PbNb2O6 (ceramic, orthorhombic, quenched) by measurement -> ferroelectric Curie temperature 570 °C
K3Li2Ta5O15 (tungsten bronze type) by measurement -> ferroelectric Curie temperature -266 °C
PbMg0.2167Nb0.4333Ti0.35O3 (ceramic) by measurement -> ferroelectric Curie temperature 185 °C
KNO3 (R3m, III, on cooling from phase I; phase III metastable) by measurement -> ferroelectric Curie temperature 125 °C
KTa0.62Nb0.38O3 by measurement -> ferroelectric Curie temperature 28 °C
KTa0.62Nb0.38O3 by measurement -> ferroelectric Curie temperature 18 °C
LiTaO3 (varies with crystal composition) by measurement -> ferroelectric Curie temperature 618 °C
Ba4SrDyTi3V7O30 (ceramic, dielectric, at 100 kHz) by measurement -> ferroelectric Curie temperature 355 °C
BaTiO3 (powder, tetragonal) by measurement -> ferroelectric Curie temperature 131 °C
Pb0.4Ba0.6Nb2O6 (tetragonal tungsten bronze) by measurement -> ferroelectric Curie temperature 360 °C
LiTaO3 (R3c, trigonal) by measurement -> ferroelectric Curie temperature 607 °C
BaTiO3 (film, thin film) by measurement -> ferroelectric Curie temperature 115 °C